K0.48Na0.48Li0.04Nb0.775Ta0.225O3 (film, tetragonal perovskite, 280 nm film on Pt/Ti/SiO2/Si, (110) preferred orientation) by measurement -> unit cell a = 3.944 Å, c = 3.955 Å
Cu20Sn6 (P-31m, hexagonal) by measurement -> unit cell a = 7.316 Å, c = 7.854 Å
Cu0.284Cr0.656Fe2.060O4 (Fd-3m, powder, spinel, 298 K) by measurement -> unit cell a = 8.395 Å
Rb2MoO4 (powder, I, monoclinic) by measurement -> unit cell a = 12.821 Å, b = 6.253 Å, c = 7.842 Å
Cu3N (ReO3 type) by measurement -> unit cell a = 3.81 Å
ThB6 (cP7) by measurement -> unit cell a = 4.12 Å
Cu0.335Se0.582(HSeO3)2CuCl3(H2O)3 (Pbn2_1 setting, 296 K) by measurement -> unit cell a = 7.175 Å, b = 9.074 Å, c = 17.725 Å
NH4SH (B25 type) by measurement -> unit cell a = 6.023 Å, c = 4.017 Å
Rh (fcc) by measurement -> unit cell a = 3.8 Å
Mo0.35Ru0.65 (P63/mmc, hcp, saturation limit of Mo in Ru) by measurement -> unit cell a = 2.746 Å, c = 4.402 Å
Mg(NH3)6Cl2 (J1_1 type) by measurement -> unit cell a = 10.18 Å
AgCd3 (P63/mmc, A3) by measurement -> unit cell a = 3.071 Å, c = 4.816 Å